Values from experiment

PrBa2Cu3O7 (rare-earth moments, k=[1/2,1/2,1/2]) | lab-measured | magnetic order antiferromagnetic
Fe2F5(H2O)2 (3D frustrated, 4.2 K) | lab-measured | magnetic order ferrimagnetic
KCrS2 (ferromagnetic sheets coupled antiferromagnetically along c) | lab-measured | magnetic order antiferromagnetic
FeS1.14 (pyrrhotite, antiferromagnetic in about 20 degrees below the Neel transition) | lab-measured | magnetic order ferrimagnetic
Sr0.95Co0.32Ti0.68O2.65 (film, epitaxial on SrTiO3-buffered Si, nominal 30% Co, oxygen deficient, 300 K) | lab-measured | magnetic order ferromagnetic
Mn0.57Ge0.43 (amorphous, film) | lab-measured | magnetic order ferromagnetic
Na2NiCoF7 (weberite) | lab-measured | magnetic order ferrimagnetic
Fe2N (ζ (orthorhombic)) | lab-measured | magnetic order antiferromagnetic